Measured properties

## Sb2O3 (film, at 360 nm)
Lab-measured results
refractive index: 2.3

## NaF (at 707 nm)
Lab-measured results
refractive index: 1.324

## NiSiF6(H2O)6 (at 486 nm, in the basal plane)
Lab-measured results
refractive index: 1.395

## BaSi2O5(H2O)3 (at 589 nm, krauskopfite, greatest principal value)
Lab-measured results
refractive index: 1.599

## SiO2 (at 190 nm, quartz, in the basal plane)
Lab-measured results
refractive index: 1.68

## CuFe2(SO4)4(H2O)6 (P21/c, at 589 nm, ransomite, middle principal value)
Lab-measured results
refractive index: 1.643

## Ga0.40In0.60P0.15As0.85 (F-43m, at 1550 nm, zincblende)
Lab-measured results
refractive index: 3.55

## Cu2(OH)3Cl (Pnma, atacamite, green light, Z parallel to c, greatest principal value)
Lab-measured results
refractive index: 1.88

## CdGeP2 (I-42d, at 10000 nm, chalcopyrite, in the basal plane)
Lab-measured results
refractive index: 3.1508

## CaHPO4 (at 589 nm, monetite, least principal value)
Lab-measured results
refractive index: 1.587

## (UO2)(MoO4)(H2O)4 (P21/c, at 589 nm, umohoite, least principal value)
Lab-measured results
refractive index: 1.66

## InSb (film, at 5000 nm, evaporated film)
Lab-measured results
refractive index: 4